Reported measurements

compound	thermal conductivity (experimental) [W/(cm K)]
BeO (1823 K)	0.16